| composition | bond length [Å], measured |
|---|---|
| NaCl (solid compared with melt, probably near melting point, for Na-Cl) | 2.95 |
| Tl2Fe3S4 (Ibam, Cs2Mn3S4 type, for Tl-Tl) | 3.7 |
| LiV2O5 (Cmcm, powder, δ, shortest distance, for Li-O) | 2.04 |
| Tm (P63/mmc, hcp, for Tm-Tm) | 3.45 |
| S (Fddd, α, orthorhombic, A16, mean within S8 rings, for S-S) | 2.047 |
| CuSO4(H2O)5 (water H2O(7), first H, for O-H) | 0.97 |
| Na2S2 (approximate, for S-S) | 2.15 |
| BaS (Fm-3m, rock-salt, for Ba-S) | 3.17 |
| Y0.6Pr0.4Ba2Cu3O7 (orthorhombic, Ba-O(1) bond, for Ba-O) | 2.7559 |
| Y2O3 (Ia-3, Y(2) site, mean over 6 neighbours, for Y-O) | 2.283 |
| Nb3Cl5O2 (Pmmn, Nb2-Cl2, inner ligand, for Nb-Cl) | 2.414 |
| Ag8Al6Si6O24Cl2 (sodalite, for Ag-Cl) | 2.537 |
| NaIO3 (Pnma, shortest I-O in iodate ion, for I-O) | 1.8 |
| Ru9Al3B8 (within boron zig-zag chain, for B-B) | 1.749 |
| NaCa2Al4(CO3)4(OH)8Cl (P4/nmm, tunisite, for Na-O) | 2.429 |
| W (for W-W) | 2.74 |
| Hg (R-3m, α-Hg, for Hg-Hg, 234 K) | 2.99 |
| B (α-rhombohedral, mean within icosahedra, for B-B) | 1.77 |
| Pd3B (Pnma, cementite type, average of shortest distances, for Pd-B) | 2.17 |
| La2O2SO4 (I222, powder, orthorhombic, for La-O) | 2.36 |
| Cr(NH3)6MnF6 (for Mn-F) | 1.922 |
| KSbClF3 (shortest of three Sb-F bonds, for Sb-F) | 1.94 |
| CaSi2 (R-3m, CaSi2 type, average, for Si-Si) | 2.513 |
| Sn (β (white, tetragonal), for Sn-Sn) | 3.02 |
| BaO2(H2O)8 (for O-O) | 1.48 |
| Cu0.85V2O5 (Cm, ε, monoclinic, shortest bond at Cu2 site, for Cu-O) | 1.94 |
| Cs2(Pt(CN)4)(FHF)0.39 (I4/mcm, for Pt-Pt, along c) | 2.833 |
| NiFe2O4 (Fd-3m, spinel, octahedral B site, mixed cation occupancy, for (Ni,Fe)-O) | 2.036 |
| Ni(NH3)3(NCS)2 (mean metal-ammonia distance, for Ni-N) | 2.07 |
| Na2Ru(NO2)4(NO)(OH)(H2O)2 (nitro ligand, longer of two, for N-O) | 1.213 |
| Sr(Co0.81Fe0.19)O2.78 (Pm-3m, cubic perovskite, for Sr-O) | 2.72 |
| AlMn2B2 (Cmmm, AlMn2B2 type, for B-B) | 1.72 |